formula & method & linear thermal expansion coefficient [10⁻⁶/K] \\
\hline
TaBe12 (polycrystal, 300 to 1755 K) & experiment & 15 \\
NaTh2(PO4)3 (along [001], 143 to 1323 K) & experiment & 8 \\
Ir (373 K) & experiment & 6.7 \\
Zn2SiO4 (R-3, willemite, in the basal plane, 130 K) & experiment & -1.8 \\
Al2O3 (α, in the basal plane, 273 to 800 K) & experiment & 7.2 \\
Mg1.38Fe0.62SiO4 (olivine, mean over high-temperature range, along a) & experiment & 6.1 \\
Si3N4 (ceramic, hot-pressed, typical value) & experiment & 3.2 \\
AlN (297 to 1623 K) & experiment & 6.1 \\
SiO2 (amorphous, 273 to 373 K) & experiment & 0.5 \\
Ca (298 K) & experiment & 22 \\
TiB2 (along c, 1273 to 2573 K) & experiment & 11 \\
HfC (293 to 1273 K) & experiment & 5.6 \\
Cd (along c, 20 K) & experiment & 34 \\
Al2O3 (in the basal plane, 273 to 800 K) & experiment & 7.2 \\
CuBiSe2 (below polymorphic transition at 260 C) & experiment & 21 \\
Si3N4 (ceramic, hot pressed, 298 K) & experiment & 2.7 \\
Dy (along c, 293 K) & experiment & 15 \\
MgO (along a) & experiment & 10 \\
Si3N4 (ceramic, α, hexagonal) & experiment & 3 \\
Al2O3 (ceramic, 99.6% alumina, 298 to 573 K) & experiment & 7 \\
In (in the basal plane, 293 K) & experiment & 53 \\
AlN (along a) & experiment & 4.2 \\
Cd(CN)2 (single diamondoid network, cubic, guest-free framework, 64% void volume) & experiment & -34 \\
La2NiO4 (Ruddlesden-Popper, oxygen-hyperstoichiometric (4+delta)) & experiment & 13 \\
InP (298 K) & experiment & 4.4 \\
CuFeS2 (I-42d, chalcopyrite, 313 K) & experiment & 17 \\
Zn (hexagonal) & experiment & 36 \\
Sc2(WO4)3 (orthorhombic, along c, 293 to 1073 K) & experiment & -5.5 \\
BaCrO4 (along b) & experiment & 34 \\
Al2O3 (ceramic, high-density alumina) & experiment & 8.5 \\
CaMoO4 (I41/a, scheelite, along a, 298 to 623 K) & experiment & 11 \\
Ni (polycrystal, fcc, 99.97% min purity commercial nickel, 294 to 811 K) & experiment & 16 \\